Experiments find that Zr(MoO4)2 has a density of 3.9 g/cm³. Experiment gives PbSe a density of 8.3 g/cm³. Experiment gives Nd2Pd3Ge5 (Ibam, U2Co3Si5 type, X-ray density) a density of 8.6 g/cm³. Experiments find that S (rhombic, specific gravity relative to water, 293 K) has a density of 2.1 g/cm³. Experiment gives Cu5FeS4 (bornite, average for natural mineral samples) a density of 5.1 g/cm³. Experiment gives Mg (P63/mmc, hcp, 293 K) a density of 1.8 g/cm³. Experiment gives CdTe a density of 5.8 g/cm³. Experiments find that TaB2 (P6/mmm, AlB2 type, X-ray density) has a density of 13 g/cm³. Experiments find that Ca5(PO4)3F (P63/m, apatite, Nd-doped) has a density of 3.2 g/cm³. Experiments find that V5Si3 (P63/mcm, hexagonal, Mn5Si3 type, phase marked (C) in the table) has a density of 5.3 g/cm³. Experiment gives Al (99.4+% purity) a density of 2.7 g/cm³. Experiments find that PdPS (Pbcn, PdPS type, 298 K) has a density of 5.2 g/cm³. Experiment gives VB2 a density of 5 g/cm³. Experiments find that CsBr (273 K) has a density of 4.4 g/cm³. Experiments find that NiSb (breithauptite, specific gravity) has a density of 8.2 g/cm³. Experiment gives CdO (Fm-3m, halite, calculated from molar volume) a density of 8.3 g/cm³.